Experimental results

Task: give the experimental result for Mg0.676Fe0.521Al1.773Ti0.018O4 (Fd-3m, spinel, Fe3+, smaller-area doublet, for Fe, 80 K).
Answer: quadrupole splitting 0.52 mm/s

Q: What quadrupole splitting has been measured for Ag2SnTe3 (for Te)?
A: 2.5 mm/s.

Task: give the experimental result for Ru(NH3)5NOCl3(H2O) (average of several measurements, for Ru, 4.2 K).
Answer: quadrupole splitting 0.36 mm/s

Q: What quadrupole splitting has been measured for CaFe3Si2O8(OH) (ilvaite, Fe(III) on A site, for Fe, 190 K)?
A: 1.4 mm/s.